By experiment, one obtains for Pt0.890W0.053Re0.057 (273 K) a resistivity of 84 μΩ cm.